Measured properties

Task: give the experimental result for AgAlGeSe4.
Answer: band gap 2.02 eV

Q: What band gap has been measured for MoO3 (n-type)?
A: 3.1 eV.

Task: give the experimental result for Ga0.959Mn0.041As (film, Be-doped, MBE-grown, photomodulated reflectance).
Answer: band gap 1.46 eV

Q: What band gap has been measured for TiO2 (photocatalyst)?
A: 3.2 eV.